compound & method & density [g/cm³] \\
\hline
KH & experiment & 1.4 \\
Ca6Si3O11(OH)2 (dellaite, calculated from X-ray cell, synthetic) & experiment & 2.94 \\
Mn3(OH)2B(OH)4(PO4) (seamanite, specific gravity of mineral) & experiment & 3.13 \\
Ga2S3 (hexagonal) & experiment & 3.7 \\
(NH4)2PdCl6 (298 K) & experiment & 2.418 \\
BaCrO4 (293 K) & experiment & 4.498 \\
Ag2BaGeSe4 (orthorhombic) & experiment & 5.821 \\
WS2 (hexagonal, 298 K) & experiment & 7.6 \\
GeV4S8 (orthorhombic, 25 K) & experiment & 3.942 \\
Nb2BN (powder, orthorhombic, X-ray density, nitrogen-deficient Nb2BN(1-x)) & experiment & 7.85 \\
Ag2Te (β, cubic) & experiment & 8 \\
TiN (cubic, 298 K) & experiment & 5.39 \\
Pu (polycrystal, as-cast, high-purity sample) & experiment & 19.63 \\
FeTiO3 (R-3, ilmenite, calculated from X-ray cell) & experiment & 4.79 \\
CuI (F-43m, sphalerite) & experiment & 5.63 \\
C (Fd-3m, diamond, type I, mean of 19 stones, 298 K) & experiment & 3.5154 \\
Be3N2 (β) & experiment & 2.696 \\
Y3Ni2 (P41212, X-ray density) & experiment & 5.52 \\
Na5.71U2.29F14.87 (tetragonal, Na3UF7 type) & experiment & 4.85 \\
Cu2ZnGeS4 (tetragonal, calculated from X-ray cell) & experiment & 4.3561 \\
Li2O2 & experiment & 2.31 \\
FeO(OH) (α, goethite, at STP) & experiment & 4.269 \\
Sb (initial density of shock-test samples) & experiment & 6.69 \\
Cr2N (hexagonal, theoretical density) & experiment & 6.51 \\
Gd2Si2O7 (powder, type E (orthorhombic)) & experiment & 5.51 \\
CoSO4(H2O)6 (monoclinic, 288 K) & experiment & 2.019 \\
Ga2S3 (P63mc, β, wurtzite, high-temperature) & experiment & 3.63 \\
SrTiO3 (average specific gravity) & experiment & 5.13 \\
Li (bcc, 293 K) & experiment & 0.534 \\
BaAl2Nd2B12O25 (P6mm, calculated from X-ray cell) & experiment & 3.72 \\
Ca2B5O8(OH)2Cl (hilgardite, triclinic) & experiment & 2.71 \\
WS2 & experiment & 7.73 \\